Reported measurements

| formula | refractive index, measured |
|---|---|
| LaF3 (tysonite) | 1.6 |
| HfO2 (film, at 350 nm) | 2.088 |
| NaHSi2O5(H2O) (Fdd2, at 589 nm, grumantite, greatest principal value) | 1.523 |
| CaF2 (at 410 nm) | 1.44 |